{"formula": "Cu2O (film, passive film, mobility gap)", "source": "lab-measured", "optical gap [eV]": 1.86}
{"formula": "BaTiO3 (tetragonal, E parallel to c, photon energy at absorption coefficient 5000 cm-1, optical absorption, along c, 298 K)", "source": "lab-measured", "optical gap [eV]": 3.38}